Measured properties

| compound | Young's modulus [GPa], measured |
|---|---|
| TiC (Fm-3m, NaCl type, 298 K) | 451 |